For Na2ZnSn2S6, Eg = 2.71 eV.

NaSn0.5Fe0.5S2 is a semiconductor. Its forbidden gap is 1.5 eV.